Laboratory data

Experiments find that Fe (film, evaporated film, initial heat at zero coverage, for H2, 298 K) has a heat of adsorption of 32 kcal/mol.

Experiments find that Mn (film, initial heat, low coverage, evaporated film, for CO) has a heat of adsorption of 78 kcal/mol.